ThO2 (film, at 2000 nm, electron-beam evaporated) | experimental | refractive index 1.75
Mg3(PO4)2(H2O)8 (C2/c, at 589 nm, bobierrite, middle principal value) | experimental | refractive index 1.52
Ge (at 1127 nm) | experimental | refractive index 4.32
InAs (at 193 nm, 298 K) | experimental | refractive index 1.6